Reported measurements

Measurements on Au0.51Zn0.49 (β', ordered, for Zn, 701 to 923 K) yield an activation energy of diffusion of 144.9 kJ/mol.
Measurements on Nb (polycrystal, for Ni, 1433 to 2168 K) yield an activation energy of diffusion of 264.2 kJ/mol.
By experiment, one obtains for Ta (Im-3m, bcc, for Ta) an activation energy of diffusion of 413.3 kJ/mol.
By experiment, one obtains for Fe (Im-3m, α, ferromagnetic, for Sb, 773 to 873 K) an activation energy of diffusion of 269.9 kJ/mol.